Reported measurements

[lab-measured] CaZrSi6O15(H2O)3 (armstrongite): unit cell = a = 13.599 Å, b = 14.114 Å, c = 7.833 Å
[lab-measured] ZnFe2O4 (Fd-3m, H1_1 (spinel type)): unit cell = a = 8.42 Å
[lab-measured] FeSb (P63/mmc, NiAs type): unit cell = a = 4.068 Å
[lab-measured] YbBa2Cu3O6.71 (orthorhombic): unit cell = a = 3.799 Å, b = 3.873 Å, c = 11.65 Å
[lab-measured] Y2Fe17 (P63/mmc, Th2Ni17 type): unit cell = a = 8.48 Å, c = 8.26 Å
[lab-measured] Cs2UO4 (I4/mmm, K2MgF4 type): unit cell = a = 4.38 Å, c = 14.79 Å
[lab-measured] W5Si3 (I4/mcm, W5Si3 type): unit cell = a = 9.601 Å, c = 4.972 Å
[lab-measured] Tl2Ba2CaCu2O8 (film, 2212, on MgO(100), primary phase, defective): unit cell = c = 29.41 Å